Experimental results

Sb (grey) was studied experimentally, and its melting point equals 631 °C. As measured, K3DyF6 (α) is found to have a melting point of 950 °C. Fe2TiO4 (spinel) was studied experimentally, and its melting point equals 1400 °C. As measured, AgI is found to have a melting point of 558 °C.